formula & method & elastic constant C16 [GPa] \\
\hline
KAlSi3O8 (monoclinic, monoclinic, unique axis along z) & experiment & -3 \\
PbMoO4 (I41/a, wulfenite, 298 K) & experiment & -13.6 \\
FeSO4(H2O)7 (monoclinic, monoclinic, unique axis along z) & experiment & -2 \\
CaMg(SiO3)2 (monoclinic, unique axis along z) & experiment & -19 \\